Reported measurements

TiS2 (3.4e+20 carriers per cm³, n-type, total, in the basal plane, 300 K) was studied experimentally, and its thermal conductivity equals 4.45 W/(m K).
Fe (Im-3m, bcc, 293 K) was studied experimentally, and its thermal conductivity equals 81 W/(m K).
As measured, Bi2Te3 (bulk) is found to have a thermal conductivity of 2 W/(m K).
As measured, In (face-centered tetragonal, 273 K) is found to have a thermal conductivity of 83.7 W/(m K).
NbN (ceramic, pressed and sintered, 298 K) was studied experimentally, and its thermal conductivity equals 10 W/(m K).
As measured, Cu5Sn2Te7 (C2/m, 1.4e+21 carriers per cm³, 300 K) is found to have a thermal conductivity of 15.1 W/(m K).
Si3N4 (ceramic, pressureless sintered, density 3.20 g/cm3) was studied experimentally, and its thermal conductivity equals 14 W/(m K).
As measured, ThS (corrected to 100% density, 348 K) is found to have a thermal conductivity of 46.8 W/(m K).
As measured, W2B5 (ceramic, pressed and sintered, density 11.0 g/cm3, 298 K) is found to have a thermal conductivity of 32 W/(m K).
Gd2Zr2O7 (1273 K) was studied experimentally, and its thermal conductivity equals 1.1 W/(m K).
As measured, Al2O3 (300 K) is found to have a thermal conductivity of 40 W/(m K).
As measured, Ta (solid at melting point, 3290 K) is found to have a thermal conductivity of 70 W/(m K).